## Ag3Mn2Pb4Sb7As4S24 (P21/c, at 586.6 nm, oyonite, Rmin, polarized, in air)
Experimental results
reflectance: 31.6 %

## TiO2 (P42/mnm, at 370 nm, rutile, natural mineral, unpolarised light, mean over grains)
Experimental results
reflectance: 26.5 %

## Pt (film, at 650 nm, freshly evaporated mirror coating, 293 K)
Experimental results
reflectance: 71.5 %

## IrSbS (at 699 nm, tolovkite)
Experimental results
reflectance: 44 %

## Cu5FeS4 (at 546 nm, bornite)
Experimental results
reflectance: 18.5 %

## Ag1.18Cu0.82S (at 400 nm, mckinstryite, R1, polished section)
Experimental results
reflectance: 24.9 %

## Pb4FeSb6S14 (P21/c, at 640 nm, jamesonite, R1, minimum for polarised light)
Experimental results
reflectance: 31.8 %

## Pt (at 1000 nm, specular)
Experimental results
reflectance: 73 %

## PtS (at 400 nm, cooperite, Re' (extraordinary, oblique section); natural, 1.5 wt% Pd, 0.8 wt% Ni)
Experimental results
reflectance: 46.6 %

## CuFe2S3 (cubanite, green light, mean over orientations)
Experimental results
reflectance: 41 %

## Ag4SeS (at 650 nm, aguilarite, orthorhombic, read from measured dispersion curve)
Experimental results
reflectance: 32 %

## Zn (at 10600 nm, listed for 9-11 um band)
Experimental results
reflectance: 98.1 %

## Ni (at 250 nm, polished, near-normal incidence)
Experimental results
reflectance: 47.5 %

## Cu (film, at 600 nm, freshly evaporated)
Experimental results
reflectance: 93.3 %

## Ti (at 1500 nm, 25 deg incidence, bright metal surface, 298 K)
Experimental results
reflectance: 60 %

## Al (film, at 3000 nm, evaporated film)
Experimental results
reflectance: 97.3 %

## W (at 652.5 nm)
Experimental results
reflectance: 51.8 %

## Cu3Se2 (at 470 nm, umangite, in the basal plane)
Experimental results
reflectance: 15.8 %

## MnS (at 589.3 nm)
Experimental results
reflectance: 21 %

## Pb21Sb23S55Cl (at 640 nm, dadsonite, R2, higher of two polarised values)
Experimental results
reflectance: 39.9 %

## Cr (film, at 600 nm, electroplated, 9° incidence, hemispherical collection, 298 K)
Experimental results
reflectance: 57 %

## FeCr2O4 (Fd-3m, chromite, red light)
Experimental results
reflectance: 12.5 %

## PdBi (at 640 nm, sobolevskite, R2, higher reflectance of anisotropic grain)
Experimental results
reflectance: 65 %

## C (at 546 nm, graphite, approximate, in air, minimum over crystal orientations)
Experimental results
reflectance: 7 %

## Re (at 589 nm, derived from measured n and k)
Experimental results
reflectance: 57 %

## Cu31S16 (P21/c, at 700 nm, djurleite, R2, higher of two polarisation values)
Experimental results
reflectance: 26.1 %

## Pb3Bi2S6 (at 405 nm, xilingolite, R1, lower of two polarised values)
Experimental results
reflectance: 43.2 %

## Ge (at 1060 nm, crystalline, typical value, 298 K)
Experimental results
reflectance: 38 %

## Pt (at 1550 nm)
Experimental results
reflectance: 76.2 %

## Ti (at 400 nm)
Experimental results
reflectance: 53.3 %

## CuCo2S4 (carrollite, white light (3050 K source), relative to pyrite 54.5%, 298 K)
Experimental results
reflectance: 44 %

## W (at 600 nm, polished)
Experimental results
reflectance: 51 %